Laboratory data

## KH2AsO4 (along c)
Measured results
static permittivity: 22

## NaCl
Measured results
static permittivity: 5.934

## CaSO4(H2O)2 (gypsum, largest value in the (010) plane)
Measured results
static permittivity: 9.9

## Fe2O3 (R-3c, hematite, natural mineral, impurities and moisture may affect value)
Measured results
static permittivity: 25

## SrBi2Ta2O9 (film, 400 nm film, Au/SBT/Pt capacitor)
Measured results
static permittivity: 180

## Mg3Nd4Al44O75 (ceramic, at microwave frequency)
Measured results
static permittivity: 15

## ZnS (eps11 component)
Measured results
static permittivity: 8.37

## AlN (ceramic, hot-pressed, at 1 kHz, 298 K)
Measured results
static permittivity: 8.7

## Bi0.5Na0.5TiO3 (ceramic, at 1 kHz)
Measured results
static permittivity: 302.6

## Sr4KLiNb10O30 (tungsten bronze, along c)
Measured results
static permittivity: 1200

## ZrSiO4 (ceramic, at 1 MHz)
Measured results
static permittivity: 7.8

## Pb1.1Ti0.1Nb1.9O6 (ceramic, orthorhombic, 94.9% dense, 298 K)
Measured results
static permittivity: 140

## Mg3CoNb2O9 (ceramic, at microwave frequency)
Measured results
static permittivity: 12.3

## Zr0.7Zn0.1Ta0.2TiO4 (ceramic, microwave frequency)
Measured results
static permittivity: 42.5

## SiO2 (amorphous, at 300 GHz, partly sample-dependent)
Measured results
static permittivity: 3.84

## Al2O3 (ceramic, α, at 10 MHz, second 99.5% pure grade, bulk density 3.87 g/cm3, 298 K)
Measured results
static permittivity: 9.58

## Gd2(MoO4)3 (constant strain, along c)
Measured results
static permittivity: 9.6

## CaCO3 (R-3c, calcite, at 1 kHz, in the basal plane, 293 K)
Measured results
static permittivity: 8.5

## BaTiO3 (film, vacuum deposited (EB) above 600 C, 0.46 um thick)
Measured results
static permittivity: 820

## Cu2O (at 5 K or lower, 5 K)
Measured results
static permittivity: 7.5

## CsNO3 (at 500 kHz, along c, 298 K)
Measured results
static permittivity: 8.3

## BaSO4 (baryte, along b)
Measured results
static permittivity: 12.25

## Fe2O3 (α, in the basal plane, 298 K)
Measured results
static permittivity: 24.1

## Sr(Al0.5Nb0.5)O3 (cubic)
Measured results
static permittivity: 17.3

## LiNbO3 (36° Y-cut transducer plate, along 36° rotated Y)
Measured results
static permittivity: 38.6

## CdS (wurtzite)
Measured results
static permittivity: 10.3

## Ba4.5La9Ti18O54 (ceramic, microwave frequency, hot-pressed)
Measured results
static permittivity: 110

## SiO2 (amorphous, fused quartz, at 10 GHz, substrate)
Measured results
static permittivity: 3.8

## SrTiO3 (film, approximate value)
Measured results
static permittivity: 140

## BaZr0.25Ti0.75O3 (film, perovskite, zero bias field, polycrystalline PLD film on Pt/Ti/SiO2/Si)
Measured results
static permittivity: 507

## CaCO3 (R-3c, calcite, static, along c)
Measured results
static permittivity: 8.02

## Mg4NbTaO9 (ceramic, corundum-type, at microwave frequencies)
Measured results
static permittivity: 11.8